The band gap of LaRu2 is 0 eV, as it is metallic. RuSiTa is a metallic conductor, and has no band gap.